Values from experiment

FeNbO4 (indirect, photoelectrolysis quantum efficiency) by measurement -> optical gap 2.05 eV
BiOI (powder, tetragonal, indirect, Tauc plot, UV-vis diffuse reflectance) by measurement -> optical gap 1.75 eV
GeTe by measurement -> optical gap 0.5 eV
Bi2S3 (film, SILAR-grown film, 3-4 nm grains) by measurement -> optical gap 1.78 eV
CdS (film, cubic, annealed at 300 C, 150 nm thick, 298 K) by measurement -> optical gap 2.32 eV
ZrS3 (P21/m, ZrSe3 type, optical absorption) by measurement -> optical gap 2.2 eV
Cu2FeSnSe4 (I-42m, film, stannite, approximate, film grown at 350 C, UV-visible spectrophotometry) by measurement -> optical gap 1.05 eV
CaSiN2 (F23, powder, cubic) by measurement -> optical gap 3.44 eV